Experimental results

Al(NH4)(SO4)2(H2O)12 (298 K) by measurement -> formation enthalpy -1420 kcal/mol
PbF2 (β, 298 K) by measurement -> formation enthalpy -162 kcal/mol
NaCN (298 K) by measurement -> formation enthalpy -21 kcal/mol
KF(H2O)2 (298 K) by measurement -> formation enthalpy -277 kcal/mol
NiCl2 (298 K) by measurement -> formation enthalpy -75 kcal/mol
Na2SnO3 (298 K) by measurement -> formation enthalpy -276 kcal/mol
Co9S8 (298 K) by measurement -> formation enthalpy -197 kcal/mol
Mn(OH)3 (amorphous, 298 K) by measurement -> formation enthalpy -212 kcal/mol
HgS (298 K) by measurement -> formation enthalpy -14 kcal/mol
LiAlH4 (298 K) by measurement -> formation enthalpy -28 kcal/mol
WSi2 (C11 tetragonal) by measurement -> formation enthalpy -22 kcal/mol
ZrC (same value for samples ZrC0.93 and ZrC0.99, 298.15 K) by measurement -> formation enthalpy -47 kcal/mol